Reported measurements

According to lab measurements, Rb3Sn(PSe5)(P2Se6) (monoclinic) has a monoclinic angle β of 106.61 °. According to lab measurements, Al2PO4(OH)3 (augelite) has a monoclinic angle β of 112.28 °.